Experimental results

composition	microindentation hardness (experimental) [GPa]
Al4FeSi2 (δ, tetragonal PdGa5 type, 293 K)	10.97
TiN (film, arc-deposited coating, 0 at% Si)	25
ZnGeAs2	6.867
ZnO	3.9
AlN (ceramic)	12
Ge (Berkovich indenter, 2 N load)	9.43
WSi2 (I4/mmm, tetragonal, load 0.5 N)	10.74
Si3N4 ((0001) face, β, basal plane, 50 g load)	15
SiC (ceramic)	29.4
TaB (load 0.5 N, 298 K)	30.7
NbSi2 (load 0.5 N, 293 K)	10.82
WSi2 (load 0.5 N)	10.74
Ni (film, electrodeposited from sulfamate bath at 4 A/dm2, 14-16 um thick, no additives)	2.4186
OsSi2 (load 1 N)	13.6
NbB2 (load 0.3 N, 298 K)	25.5
ZrC (face-centred cubic)	26
ZrN	16
MoSi2 (cast, load 0.5 N)	7.07
Ti	2.5
CoSi2 (load 0.2 N, 1273 K)	0.77
Al23O27N5 (ceramic, γ-AlON)	19.5
WC (ceramic)	24.6
Al2O3 (R-3c, corundum, dark-red ruby (Cr-doped), load 0.98 N)	22.458
W2C	20